Measured properties

- V3Ga (Pm-3n, A15, for V, 1298 to 1449 K): diffusion prefactor D0 (experimental) 15200 cm²/s
- InP (self-diffusion, for In): diffusion prefactor D0 (experimental) 100000 cm²/s
- Zr (β, bcc, for Zr, 1173 to 1513 K): diffusion prefactor D0 (experimental) 4.2e-05 cm²/s
- Sn (for Sn, along [001], 451 to 495 K): diffusion prefactor D0 (experimental) 8 cm²/s
- Ca5(PO4)3F (apatite, 3He, natural Durango apatite, proton-bombarded, for He): diffusion prefactor D0 (experimental) 2570 cm²/s
- Fe3O4 (for Fe): diffusion prefactor D0 (experimental) 10 cm²/s
- Cr0.215Fe0.452Ni0.333 (polycrystal, for Cr, 1298 to 1548 K): diffusion prefactor D0 (experimental) 1.95 cm²/s
- Fe (Im-3m, α (bcc), for Fe, 973 to 1023 K): diffusion prefactor D0 (experimental) 0.5 cm²/s